Laboratory data

Hf (atomisation enthalpy at 298 K, 298 K) was studied experimentally, and its cohesive energy equals 619.2 kJ/mol. As measured, Mo (enthalpy of atomisation at 298.15 K, 298.15 K) is found to have a cohesive energy of 658.1 kJ/mol. As measured, HgO (enthalpy of atomisation at 298.15 K, 298.15 K) is found to have a cohesive energy of 401.32 kJ/mol. As measured, Fe (atomization enthalpy at 298 K, not 0 K, 298 K) is found to have a cohesive energy of 415.5 kJ/mol. Zn (enthalpy of atomisation) was studied experimentally, and its cohesive energy equals 131 kJ/mol. Hf (standard enthalpy of atomisation, 298 K) was studied experimentally, and its cohesive energy equals 619 kJ/mol. As measured, Eu (enthalpy of atomisation at 298.15 K, 298.15 K) is found to have a cohesive energy of 175.3 kJ/mol. P (atomisation enthalpy at 298.15 K, 298 K) was studied experimentally, and its cohesive energy equals 314.6 kJ/mol. As measured, Fe is found to have a cohesive energy of 405 kJ/mol. Ni (enthalpy of atomisation, 298 K) was studied experimentally, and its cohesive energy equals 430 kJ/mol. Se (sublimation enthalpy to atoms) was studied experimentally, and its cohesive energy equals 227.2 kJ/mol. Si (Fd-3m, diamond structure, enthalpy of atomization) was studied experimentally, and its cohesive energy equals 456 kJ/mol. As measured, Se (atomisation enthalpy at 25 C, 298 K) is found to have a cohesive energy of 227.1 kJ/mol. Re (atomization enthalpy of standard state, 298 K) was studied experimentally, and its cohesive energy equals 774 kJ/mol. V (atomisation enthalpy) was studied experimentally, and its cohesive energy equals 514 kJ/mol. As measured, Sr (enthalpy of atomisation) is found to have a cohesive energy of 164 kJ/mol. Nb (enthalpy of atomization at 298 K, 298 K) was studied experimentally, and its cohesive energy equals 721 kJ/mol. As measured, Mg (heat of sublimation at 25 C, 298 K) is found to have a cohesive energy of 146.5 kJ/mol. Ac (sublimation enthalpy to monatomic gas at 298 K, 298 K) was studied experimentally, and its cohesive energy equals 406 kJ/mol. As measured, Sr (sublimation enthalpy at 298 K, 298 K) is found to have a cohesive energy of 164 kJ/mol. NH4NO3 (solid, enthalpy of atomisation at 298 K, 298 K) was studied experimentally, and its cohesive energy equals 2929.1 kJ/mol. As measured, Zn (heat of atomisation) is found to have a cohesive energy of 126 kJ/mol. As measured, W (bcc, enthalpy of sublimation at 25 C, 298 K) is found to have a cohesive energy of 859.8 kJ/mol. As measured, Ta (atomization enthalpy at 298 K, 298 K) is found to have a cohesive energy of 782 kJ/mol.